Values from experiment

TeO2 (paratellurite, slow shear mode, minimum over propagation directions) | measured | transverse speed of sound 616 m/s
Pb0.94Mn0.06Te | measured | transverse speed of sound 1540 m/s